Reported measurements

Task: give the experimental result for Dy6Ge2.5S14 (P63, Al3.33Ce6S14 type, directly measured density).
Answer: density 5.54 g/cm³

Q: What density has been measured for MgHAsO4(H2O)0.5 (monoclinic, synthetic, specific gravity, 288 K)?
A: 3.155 g/cm³.

Q: What density has been measured for Sn (298 K)?
A: 7.36 g/cm³.

Task: give the experimental result for PuBr3 (orthorhombic, 298 K).
Answer: density 6.75 g/cm³

Q: What density has been measured for FeS (troilite, hexagonal)?
A: 4.67 g/cm³.

Task: give the experimental result for InCeS3 (Pbam, orthorhombic, directly measured density).
Answer: density 4.78 g/cm³

Q: What density has been measured for BaF2?
A: 4.88 g/cm³.

Task: give the experimental result for Fe (initial density of shock-compression sample).
Answer: density 7.84 g/cm³

Task: give the experimental result for La0.85Sr0.15FeO3 (powder, X-ray cell density).
Answer: density 6.4789 g/cm³

Task: give the experimental result for SbF3(NH3)3 (298 K).
Answer: density 2.324 g/cm³

Task: give the experimental result for In(OH)3 (Im-3, dzhalindite, X-ray density).
Answer: density 4.34 g/cm³

Task: give the experimental result for KAlSiO4 (kaliophilite, natural mineral, specific gravity).
Answer: density 2.493 g/cm³

Q: What density has been measured for Ni2Si (Pnma, δ, C23)?
A: 7.405 g/cm³.

Q: What density has been measured for SO2(NH2)2?
A: 1.807 g/cm³.

Q: What density has been measured for K2Pt(SeCN)4 (orthorhombic, 285.65 K)?
A: 3.378 g/cm³.

Q: What density has been measured for H2O (Fd-3m, ice Ic)?
A: 0.92 g/cm³.

Q: What density has been measured for Cu2SiS3 (high-temperature form)?
A: 3.81 g/cm³.

Task: give the experimental result for KAlSi3O8 (P-1, microcline, specific gravity of mineral).
Answer: density 2.56 g/cm³

Task: give the experimental result for ZrCl4 (298 K).
Answer: density 2.8 g/cm³

Q: What density has been measured for Pu (β, body-centred monoclinic, high-temperature phase, actual measurement temperature unclear)?
A: 17.77 g/cm³.

Task: give the experimental result for Pb5(PO4)3Cl (pyromorphite).
Answer: density 7.1 g/cm³

Task: give the experimental result for Ca(NH4)2(HPO4)2(H2O) (swaknoite, synthetic, calculated from X-ray cell).
Answer: density 1.89 g/cm³

Q: What density has been measured for TiC (Fm-3m, NaCl type)?
A: 4.91 g/cm³.

Task: give the experimental result for TiO2 (P42/mnm, rutile, given as specific gravity).
Answer: density 4.2 g/cm³

Q: What density has been measured for BaAl2Si2O8 (hexacelsian, 298 K)?
A: 3.26 g/cm³.

Task: give the experimental result for N3P3Cl5Br (Pnma, directly measured density).
Answer: density 2.27 g/cm³

Q: What density has been measured for SiO2 (amorphous, Infrasil silica glass, 1673 K)?
A: 2.213 g/cm³.

Q: What density has been measured for MnSiO3 (pyroxmangite)?
A: 3.8 g/cm³.

Task: give the experimental result for Sb (293 K).
Answer: density 6.679 g/cm³

Task: give the experimental result for Sn (technically pure).
Answer: density 7.3 g/cm³

Task: give the experimental result for ZrSiO4 (zircon, blue and colorless gem zircon).
Answer: density 4.7 g/cm³

Task: give the experimental result for Co3O4 (Fd-3m, spinel).
Answer: density 6.17 g/cm³